When TiB2 (ceramic, hot isostatically pressed) is measured, the linear thermal expansion coefficient is 7.4 10⁻⁶/K.
Researchers measured TlInSe2 (I4/mcm, polycrystal, TlSe type, 290 K) and found that its linear thermal expansion coefficient is 9.7 10⁻⁶/K.
Researchers measured ThO2 (ceramic, 298 to 2273 K) and found that its linear thermal expansion coefficient is 13 10⁻⁶/K.
When Cu is measured, the linear thermal expansion coefficient is 17 10⁻⁶/K.
When VO2 (monoclinic, low-temperature, tensor component alpha11, along a, 298 to 334 K) is measured, the linear thermal expansion coefficient is 12 10⁻⁶/K.
When WB is measured, the linear thermal expansion coefficient is 7.4 10⁻⁶/K.
Researchers measured Pu (polycrystal, body-centred monoclinic, 450 K) and found that its linear thermal expansion coefficient is 37 10⁻⁶/K.
Researchers measured Mn (293 K) and found that its linear thermal expansion coefficient is 22 10⁻⁶/K.
Researchers measured Mn3GaN (Pm-3m, perovskite, mean, paramagnetic state above the transition) and found that its linear thermal expansion coefficient is 18 10⁻⁶/K.
Researchers measured PrCrO3 (perovskite, mean, room temperature to 900 C, 298 to 1173 K) and found that its linear thermal expansion coefficient is 8.5 10⁻⁶/K.
When ZrC (ceramic, hot-pressed or sintered, 298 to 1073 K) is measured, the linear thermal expansion coefficient is 6.7 10⁻⁶/K.
Researchers measured Gd2Zr2O7 and found that its linear thermal expansion coefficient is 12 10⁻⁶/K.
Researchers measured Sb (273 to 373 K) and found that its linear thermal expansion coefficient is 11 10⁻⁶/K.
Researchers measured LaB6 (true coefficient, from linear fit in T over 273-973 K, 673 K) and found that its linear thermal expansion coefficient is 6.9 10⁻⁶/K.
Researchers measured Sr8Ga16Ge30 (type-I clathrate, 300 to 973 K) and found that its linear thermal expansion coefficient is 14 10⁻⁶/K.
When SiO2 (amorphous, silica glass, type I, 293 K) is measured, the linear thermal expansion coefficient is 0.49 10⁻⁶/K.
When Al (294 K) is measured, the linear thermal expansion coefficient is 22 10⁻⁶/K.
When Cu (233 to 313 K) is measured, the linear thermal expansion coefficient is 17 10⁻⁶/K.
When Pt (approximate design value) is measured, the linear thermal expansion coefficient is 9.1 10⁻⁶/K.
Researchers measured Al (polycrystal, 99.5% commercial purity, as cast, 293 to 373 K) and found that its linear thermal expansion coefficient is 24 10⁻⁶/K.
Researchers measured CdS (greenockite, along c, 298 K) and found that its linear thermal expansion coefficient is 4 10⁻⁶/K.
Researchers measured Au (cast, 313 K) and found that its linear thermal expansion coefficient is 14 10⁻⁶/K.
When SnO2 (tetragonal) is measured, the linear thermal expansion coefficient is 4.3 10⁻⁶/K.
When NaF (1200 K) is measured, the linear thermal expansion coefficient is 62 10⁻⁶/K.
When Cu (Fm-3m, fcc) is measured, the linear thermal expansion coefficient is 16 10⁻⁶/K.
When Mg2SiO4 (ceramic, forsterite, mean from 300 K upward, upper limit illegible) is measured, the linear thermal expansion coefficient is 11 10⁻⁶/K.
Researchers measured Re and found that its linear thermal expansion coefficient is 6.6 10⁻⁶/K.
When Fe (polycrystal, pressed and sintered, slightly porous) is measured, the linear thermal expansion coefficient is 13 10⁻⁶/K.
Researchers measured C (diamond, 323 K) and found that its linear thermal expansion coefficient is 1.3 10⁻⁶/K.
When VOBr (along b, 78 to 300 K) is measured, the linear thermal expansion coefficient is 19 10⁻⁶/K.
Researchers measured CuAlO2 (delafossite, along a, 298 to 1273 K) and found that its linear thermal expansion coefficient is 11 10⁻⁶/K.
When Er (along a, 298 K) is measured, the linear thermal expansion coefficient is 7.9 10⁻⁶/K.